Values from experiment

As measured, Be (1s, relative to Fermi level, for Be) is found to have a core-level binding energy of 111.7 eV. As measured, Sr (4p3/2, for Sr) is found to have a core-level binding energy of 20.1 eV. SiC (2p3/2, for Si) was studied experimentally, and its core-level binding energy equals 100.4 eV. MoS2 (Mo 3d doublet, lower-energy peak; MoS2 filler in polyimide composite, for Mo) was studied experimentally, and its core-level binding energy equals 229 eV. Re (5s1/2, for Re) was studied experimentally, and its core-level binding energy equals 83 eV. As measured, CeO2 (3d5/2, treated in H2 at 450 C, referenced to Al 2p = 74.7 eV, for Ce) is found to have a core-level binding energy of 881.5 eV. BN (monolayer, hexagonal, 1s, on sapphire, before O2 plasma treatment, for B) was studied experimentally, and its core-level binding energy equals 190.3 eV. As measured, Ni (polycrystal, 2p3/2, metal signal beneath thin surface oxide, for Ni) is found to have a core-level binding energy of 852.8 eV. As measured, LaF3 (3d5/2, for La) is found to have a core-level binding energy of 842 eV. As measured, Re (4f5/2, for Re) is found to have a core-level binding energy of 42.9 eV. KCl (2s, for K) was studied experimentally, and its core-level binding energy equals 377.7 eV. SnO (film, 3d3/2, film 3-4 nm thick, for Sn) was studied experimentally, and its core-level binding energy equals 494.48 eV. Li2CO3 (C 1s, component of SEI layer on Si anode, for C) was studied experimentally, and its core-level binding energy equals 289.7 eV. Pt0.6Au0.4 (4f5/2, for Pt) was studied experimentally, and its core-level binding energy equals 74 eV. Pr (4d, unsplit, for Pr) was studied experimentally, and its core-level binding energy equals 114 eV. K2SnF6 (3d5/2, C 1s read at 286.7 eV, for Sn) was studied experimentally, and its core-level binding energy equals 487.8 eV. As measured, SiO2 (amorphous, film, 1s, as-received oxide film on Si, for O) is found to have a core-level binding energy of 533.1 eV. As measured, Ag (3d3/2, for Ag) is found to have a core-level binding energy of 374 eV. As measured, Ti (L3 (2p3/2), for Ti) is found to have a core-level binding energy of 455.5 eV. Tm (4d5/2, multiplet-split, for Tm) was studied experimentally, and its core-level binding energy equals 175.5 eV. As measured, In (4d3/2, for In) is found to have a core-level binding energy of 17.7 eV. FeO (2p3/2, for Fe) was studied experimentally, and its core-level binding energy equals 709.6 eV. As measured, NaI (3s, for I) is found to have a core-level binding energy of 1074.4 eV. As measured, Ta (5p3/2, for Ta) is found to have a core-level binding energy of 31.4 eV.